Measured properties

Experiment gives PbSiO3 (at 589 nm, monoclinic, greatest principal value) a refractive index of 2.
Experiment gives Ca2B6O11(H2O)13 (at 589 nm, inyoite, synthetic, middle principal value) a refractive index of 1.5.
Experiment gives Na4MgV10O28(H2O)24 (at 589 nm, huemulite, least principal value) a refractive index of 1.7.
Experiment gives FeSO4(H2O)5 a refractive index of 1.5.
Experiment gives SiO2 (at 1030 nm) a refractive index of 1.5.
Experiment gives Co (at 563.5 nm, along c) a refractive index of 2.1.
Experiments find that Mg2SiO4 (at 589 nm, olivine, least principal value) has a refractive index of 1.6.
Experiments find that GaSb (at the band-gap energy) has a refractive index of 3.8.
Experiment gives GaAs (F-43m, at 5000 nm, zincblende) a refractive index of 3.3.
Experiment gives BeSeO4(H2O)4 (at 656 nm, orthorhombic, least principal value) a refractive index of 1.5.
Experiment gives KGa(SO4)2(H2O)12 (at 589 nm, alum) a refractive index of 1.5.
Experiment gives CaSiO3 (at 589 nm, wollastonite, middle principal value) a refractive index of 1.6.